Values from experiment

- Cu(ClO4)2(H2O)6 (monoclinic): melting point (lab-measured) 82 °C
- RbI: melting point (lab-measured) 656 °C
- Na2Pb5: melting point (lab-measured) 320 °C
- S (S8 rings): melting point (lab-measured) 119.5 °C
- CrCl2 (orthorhombic): melting point (lab-measured) 820 °C
- Ta2C (hexagonal close-packed, incongruent, melts with decomposition): melting point (lab-measured) 3400 °C
- MoNi (incongruent (peritectic)): melting point (lab-measured) 1370 °C
- TiPd2 (incongruent): melting point (lab-measured) 1400 °C
- LaPb3 (Pm-3m, AuCu3 type): melting point (lab-measured) 1145 °C
- Sr (γ): melting point (lab-measured) 777 °C
- Al3Mg2 (Fd-3m, β): melting point (lab-measured) 447 °C
- Ni2InP (monoclinic): melting point (lab-measured) 526 °C
- H3PO3: melting point (lab-measured) 72 °C
- Na4P2O7 (Na4P2O7-I): melting point (lab-measured) 985 °C
- Rb: melting point (lab-measured) 39.3 °C
- YBa2Cu3O7 (incongruent (peritectic), oxygen-deficient O7-δ, in air): melting point (lab-measured) 1020 °C